Measurements on Nb3Al (Pm-3n, Cr3Si type, annealed) yield a unit cell of a = 5.19 Å. Measurements on KO2 (β, face-centered cubic, above 100 C) yield a unit cell of a = 6.09 Å. By experiment, one obtains for Na2Ga2GeS6 (orthorhombic) a unit cell of c = 7.27 Å. By experiment, one obtains for TaCr2 (P63/mmc, C14) a unit cell of a = 4.95 Å. By experiment, one obtains for Zn2(MoO4)(TeO3) (monoclinic) a unit cell of a = 5.18 Å, b = 8.41 Å, c = 7.24 Å. Measurements on NaSn13Pb5SbTe20 (polycrystal, cubic) yield a unit cell of a = 6.37 Å. By experiment, one obtains for KThF5 (KUF5 type) a unit cell of a = 15.33 Å, c = 10.5 Å. Measurements on Ti0.667Al0.333 (P63/mmc, α2) yield a unit cell of a = 5.78 Å, c = 4.63 Å. Measurements on FeIn2S3.8Se0.2 (Fd-3m, spinel, 298 K) yield a unit cell of a = 10.64 Å. By experiment, one obtains for SrAlSi4N7 (orthorhombic) a unit cell of a = 11.74 Å, b = 21.39 Å, c = 4.97 Å. By experiment, one obtains for NaSrNb2O6F (Dion-Jacobson n=2) a unit cell of a = 3.85 Å, c = 20.18 Å. Measurements on SrDy2S4 (CaFe2O4 type) yield a unit cell of a = 11.91 Å, b = 14.29 Å, c = 3.99 Å.